Reported measurements

compound, source, saturation moment per atom [μB]
YFe3, measured, 1.25
Co2ZrAl (Heusler), measured, 0.198
"Ba3Co2Fe24O41 (P63/mmc, Z-type hexaferrite, 0 K)", measured, 0.446
"Ni (derived from measured saturation magnetisation, 0 K)", measured, 0.606
"Co (hcp, 0 K)", measured, 1.715
"Pr2Fe4Co10B (magnetization at 20 kOe, 298 K)", measured, 1.44
"Fe38Ni38B24 (amorphous, room-temperature value, melt-spun ribbon, 298 K)", measured, 0.851
Fe0.55Ni0.45 (fcc), measured, 1.73
Fe3Al, measured, 1.3
"Co2FeAl (Pm-3m, film, B2, 298 K)", measured, 1.3
"BaNiFe17O27 (P63/mmc, W-type hexagonal ferrite, 0 K)", measured, 0.485
"Fe3O4 (magnetite, 273 K)", measured, 0.543
Co2CrGa (Heusler), measured, 0.752
"ErFe11Ti (I4/mmm, ThMn12 type, 4.2 K)", measured, 0.708
"Ti0.98Fe0.02O2 (film, dilute magnetic oxide film, printed per 3d dopant ion)", measured, 0.016
"SrFe12O19 (P63/mmc, magnetoplumbite)", measured, 0.644
"CuCr0.3Rh1.7Se4 (Fd-3m, spinel, 4.5 K)", measured, 0.0814
Fe0.709Cr0.291 (disordered alloy), measured, 1.44
"AlDyNi (P-62m, polycrystal, Fe2P type, spontaneous, extrapolated to zero field, 4 K)", measured, 2
"TmFe10Mo2 (I4/mmm, ThMn12 type, 4.2 K)", measured, 0.423
"TbMn1.6Fe0.4 (Fd-3m, polycrystal, C15 Laves, MgCu2 type, high-field data extrapolated to zero field, 30 K)", measured, 2.52
"Y2NdFe5O12 (garnet, saturated in fields above 70 kOe, 4.2 K)", measured, 0.31
"HoCo2B2C (extrapolated to infinite field, 1.3 K)", measured, 1.22
"GdFe2 (Fd-3m, C15 Laves (MgCu2 type))", measured, 1.2